CuSbS₂ has a wider band gap (1.5 eV) than FePS (0.25 eV).